Experiments find that Mo (from specific heat at half the Dulong-Petit value, calorimetric) has a Debye temperature of 380 K.
Experiment gives Pb (resistivity) a Debye temperature of 92 K.